Values from experiment

AgBr (Fm-3m, rocksalt) | experimental | electronic permittivity 4.2
SrF2 | experimental | electronic permittivity 2.1
SiC (hexagonal (α), 300 K) | experimental | electronic permittivity 6.7
CdSnAs2 (I-42d, chalcopyrite, in the basal plane) | experimental | electronic permittivity 14
SrO (square of refractive index) | experimental | electronic permittivity 3.3
ZnTe | experimental | electronic permittivity 7.8
CdTe (F-43m, zincblende, 300 K) | experimental | electronic permittivity 7.2
GaP (87 K) | experimental | electronic permittivity 8.9
InAs (cubic) | experimental | electronic permittivity 12
InP (optical value extrapolated to zero energy) | experimental | electronic permittivity 9.5
AgGaSe2 (I-42d, along c, 300 K) | experimental | electronic permittivity 6.1
SrO (Fm-3m, rock-salt) | experimental | electronic permittivity 3.5
RbCl (4 K) | experimental | electronic permittivity 2.2
ZnO (P63mc, film, wurtzite, in the basal plane) | experimental | electronic permittivity 3.7
HgS (synthetic crystal, along c, 300 K) | experimental | electronic permittivity 7.9
CdI2 (in the basal plane) | experimental | electronic permittivity 4.6